- Bi2Fe2Ga2O9: unit cell (lab-measured) a = 7.95 Å, c = 5.93 Å
- Cu2BaGeSe4 (powder, trigonal): unit cell (lab-measured) a = 6.5 Å, c = 16.31 Å
- Al0.998Ti0.002 (Fm-3m, fcc): unit cell (lab-measured) a = 4.05 Å
- CoTi (Pm-3m, CsCl type): unit cell (lab-measured) a = 2.99 Å
- CsNb6Cl12O2 (295 K): unit cell (lab-measured) a = 6.81 Å, b = 11.71 Å, c = 12.66 Å
- La2O2SO4 (orthorhombic): unit cell (lab-measured) a = 4.29 Å
- Ti5Ge3 (P63/mcm, Mn5Si3 type): unit cell (lab-measured) a = 7.54 Å, c = 5.22 Å
- Nb0.455N0.545 (film, hexagonal, Nb film nitrided in ammonia): unit cell (lab-measured) a = 5.19 Å, c = 10.38 Å